Experiments find that YBa2Cu3O7 (orthorhombic, calorimetric) has a Debye temperature of 410 K.